Laboratory data

Researchers measured Ba (298 K) and found that its linear thermal expansion coefficient is 21 10⁻⁶/K.
Researchers measured PbWO4 (I41/a, PbWO4-I, scheelite type, in the basal plane, 100 to 200 K) and found that its linear thermal expansion coefficient is 9.2 10⁻⁶/K.
Researchers measured Bi (290 to 373 K) and found that its linear thermal expansion coefficient is 13 10⁻⁶/K.
When Al2O3 (ceramic, dense alumina, approximate) is measured, the linear thermal expansion coefficient is 8.5 10⁻⁶/K.
Researchers measured Al and found that its linear thermal expansion coefficient is 24 10⁻⁶/K.
When Si3N4 (ceramic, hot pressed, typical grade, 300 to 600 K) is measured, the linear thermal expansion coefficient is 3.2 10⁻⁶/K.
Researchers measured ZrO2 (P21/c, polycrystal, monoclinic, transformed cubic single crystal, first cycle, 293 to 1453 K) and found that its linear thermal expansion coefficient is 8.1 10⁻⁶/K.
When InSb (F-43m, sphalerite, 298 K) is measured, the linear thermal expansion coefficient is 4.7 10⁻⁶/K.
Researchers measured V3Si (Pm-3n, polycrystal, A15, textured arc-cast sample, strongly anisotropic, 25.75 at.% Si, along perpendicular to casting hearth, 20 K) and found that its linear thermal expansion coefficient is 6 10⁻⁶/K.
When BeO (P63mc, wurtzite, in the basal plane, 700 K) is measured, the linear thermal expansion coefficient is 8.6 10⁻⁶/K.
When ThO2 (1473 K) is measured, the linear thermal expansion coefficient is 11 10⁻⁶/K.
Researchers measured NaCl and found that its linear thermal expansion coefficient is 41 10⁻⁶/K.
Researchers measured TiN (polycrystal, 1423 K) and found that its linear thermal expansion coefficient is 9.3 10⁻⁶/K.
When TiSi2 (orthorhombic, 273 to 1273 K) is measured, the linear thermal expansion coefficient is 11 10⁻⁶/K.
Researchers measured InSb (200 K) and found that its linear thermal expansion coefficient is 4.7 10⁻⁶/K.
When Zr2P2WO12 (ceramic, 91.3% dense, sintered at 1573 K for 1 h, 298 to 1000 K) is measured, the linear thermal expansion coefficient is -2.4 10⁻⁶/K.